Laboratory data

According to lab measurements, Ru (P63/mmc, hcp, 573 K) has an elastic constant C44 of 169 GPa.
In the laboratory, Nb (cubic, 300 K) shows an elastic constant C44 of 29 GPa.
According to lab measurements, LiH (Fm-3m, B1, 298 K) has an elastic constant C44 of 46 GPa.
According to lab measurements, BaF2 (298 K) has an elastic constant C44 of 26 GPa.
According to lab measurements, NaF (Fm-3m, NaCl type, adiabatic, 300 K) has an elastic constant C44 of 28 GPa.
According to lab measurements, Ag0.94Pd0.06 has an elastic constant C44 of 48 GPa.
According to lab measurements, Sm3Ga5O12 (garnet, 293 K) has an elastic constant C44 of 86 GPa.
In the laboratory, Ta (473 K) shows an elastic constant C44 of 80 GPa.
According to lab measurements, RbTiOPO4 has an elastic constant C44 of 33 GPa.
According to lab measurements, KBr (673 K) has an elastic constant C44 of 4.6 GPa.
In the laboratory, Be3Al2Si6O18 (P6/mcc, beryl, adiabatic) shows an elastic constant C44 of 66 GPa.
In the laboratory, SrMoO4 (tetragonal) shows an elastic constant C44 of 35 GPa.
According to lab measurements, CaF2 (Fm-3m, fluorite) has an elastic constant C44 of 33 GPa.
According to lab measurements, NaAlSi3O8 (low albite, triclinic; x2 parallel to b, x1 perpendicular to b and c) has an elastic constant C44 of 25 GPa.
In the laboratory, Al (adiabatic, 573 K) shows an elastic constant C44 of 24 GPa.
According to lab measurements, Ti (P63/mmc, hcp, 873 K) has an elastic constant C44 of 35 GPa.